- (NH4)2SiF6 (at 589 nm, bararite, hexagonal, in the basal plane): refractive index (experimental) 1.406
- LaF3 (film, at 9000 nm, e-beam evaporated): refractive index (experimental) 1.52
- Al2O3 (R-3c, corundum, average index): refractive index (experimental) 1.77
- K2S3O6 (Pnma, at 589 nm, K5_1 type, least principal value): refractive index (experimental) 1.4934
- CaMgB6O11(H2O)11 (at 589 nm, inderborite): refractive index (experimental) 1.512
- LiB3O5 (long-wavelength electronic limit n_inf, extrapolated, middle principal value): refractive index (experimental) 1.594
- SrSO4 (at 589 nm, doped with 0.1 wt% Nd2O3, gel-grown, greatest principal value): refractive index (experimental) 1.631
- KCl (at 10600 nm): refractive index (experimental) 1.454
- NH4In(SO4)2(H2O)12 (at 431 nm, alum, 290 to 294 K): refractive index (experimental) 1.4775
- CeO2 (film, at 550 nm, ion-beam-assisted deposition, substrate at 300 C): refractive index (experimental) 2.49
- WO3 (film): refractive index (experimental) 1.99
- Mg3(PO4)2(H2O)8 (at 589 nm, greatest principal value): refractive index (experimental) 1.543
- Si (near the band gap, on its long-wavelength side, 300 K): refractive index (experimental) 3.5
- YVO4 (at 1064 nm, tetragonal, Nd-doped laser crystal, in the basal plane): refractive index (experimental) 1.9573
- MgF2 (at 633 nm): refractive index (experimental) 1.39
- NH4PO3 (at 589 nm, least principal value): refractive index (experimental) 1.49
- Ru (at 886 nm, in the basal plane): refractive index (experimental) 4.86
- MgSO4(H2O)7 (at 656.3 nm, epsomite, middle principal value): refractive index (experimental) 1.453
- CaSiO3 (wollastonite, average index): refractive index (experimental) 1.61
- ZrO2 (at 633 nm): refractive index (experimental) 2.2
- SrO (at 589 nm, cubic): refractive index (experimental) 1.87
- PbS (average index, visible light): refractive index (experimental) 3.91
- Ge (at 10000 nm): refractive index (experimental) 4.005
- NaI (Tl-doped scintillator): refractive index (experimental) 1.85